{"formula": "Fe (α, interdiffusion, 0.6-4.6 at.% As, for As)", "source": "lab-measured", "diffusion prefactor D0 [cm²/s]": 4.3}
{"formula": "Ge (for Ge)", "source": "lab-measured", "diffusion prefactor D0 [cm²/s]": 6.2}